Values from experiment

composition & method & saturation magnetostriction [10⁻⁶] \\
\hline
Fe73Cr5Si10B12 (magnetoelastic ribbon) & experiment & 14 \\
(MnO)7(MgO)50(Fe2O3)43 (nominal oxide composition, along [100], 300 K) & experiment & -29.2 \\
Fe (along [001]) & experiment & 20 \\
Fe3Ga (Fm-3m, D03, 24-25 at% Ga, at 4 kOe, along [100]) & experiment & 50 \\
Fe0.925Si0.075 (along [111], 293 K) & experiment & -3 \\
Y3Fe4.3Sc0.7O12 (garnet, along [111], 77 K) & experiment & -1.45 \\
Y3Fe3.66Ga1.34O12 (along [111], 300 K) & experiment & -0.2 \\
MnFe2O4 (spinel, along [111]) & experiment & 4.5 \\
Fe0.984Ti0.016 (along [111], 293 K) & experiment & -16 \\
Fe2.96Ti0.04O4 (titanomagnetite, along [111], 290 K) & experiment & 87 \\
Fe0.837Al0.163 (along [111], 293 K) & experiment & -6 \\
Ni (fcc, along [111], 298 K) & experiment & -24.3 \\
Fe (approximate, rounded value, along [100]) & experiment & 20 \\
Co82Zr6Mo12 (film, 500 Å thick) & experiment & 0.1 \\
Fe (polycrystal, bcc, 298 K) & experiment & -4 \\
Fe80Nb3B17 (amorphous, melt-spun metallic glass, 298 K) & experiment & 16 \\
CoFe (Pm-3m, CsCl type (B2), atomically ordered, approximate, along [100]) & experiment & 140 \\
Ni1.1Fe1.9O4 (along [100], 298 K) & experiment & -42.2 \\
Dy (polycrystal, value is 3/2 lambda_s, parallel minus perpendicular, 78 K) & experiment & 1400 \\
Ni0.5Fe0.5 (50% Ni) & experiment & 25 \\
Co0.199Ni0.801 (polycrystal, 80 wt% Ni) & experiment & -10 \\
Fe0.879Si0.121 (polycrystal, rapidly quenched, 6.5 wt% Si) & experiment & 0.6 \\
Tb3Fe5O12 (garnet, along [111], 4.2 K) & experiment & 2420 \\
Fe0.894Si0.106 (along [111], 77 K) & experiment & 2 \\
Ni3Mn (ordered, along [100], 298 K) & experiment & -3.7 \\
Fe0.7Co0.3 (298 K) & experiment & 45 \\
Mn1.05Fe1.95O4 (along [111], 173 K) & experiment & 10 \\
NiFe2O4 (Fd-3m, spinel, along [100], 293 K) & experiment & -36 \\
Fe94Al6 (along [111]) & experiment & -13 \\
Co (dense planes) & experiment & -50 \\
Ni0.720Fe0.280 (73 wt% Ni, annealed, along [100]) & experiment & 19 \\
Fe3O4 (along [100], 80 K) & experiment & -20 \\